Values from experiment

composition, source, diffusion prefactor D0 [cm²/s]
"Fe32.8Co67.2 (polycrystal, fcc, for Co, 1333 to 1583 K)", experimental, 0.0315
"Cu0.855Sn0.145 (β, intrinsic diffusion coefficient, for Sn, 874 to 993 K)", experimental, 30.5
"Si (for He, 1443 to 1480 K)", experimental, 0.11
"Al (for Al, 403 to 473 K)", experimental, 0.19